- Al0.48In0.52As (lattice-matched to InP, with Ga0.47In0.53As, Al0.48In0.52As's edge is higher): size of the conduction band offset (experimental) 0.5 eV